Measured properties

## Sr (enthalpy of atomisation at 25 C, 298 K)
Measured results
cohesive energy: 163 kJ/mol

## Ir (heat of sublimation)
Measured results
cohesive energy: 662.1 kJ/mol

## B4C
Measured results
cohesive energy: 3020 kJ/mol

## Zr (enthalpy of atomization at 298 K, 298 K)
Measured results
cohesive energy: 611 kJ/mol

## Ru (enthalpy of atomization)
Measured results
cohesive energy: 652 kJ/mol

## Al (Fm-3m, fcc)
Measured results
cohesive energy: 321.96 kJ/mol

## Ba (enthalpy of atomization)
Measured results
cohesive energy: 178 kJ/mol

## Te (atomisation enthalpy at 298 K, 298 K)
Measured results
cohesive energy: 196.73 kJ/mol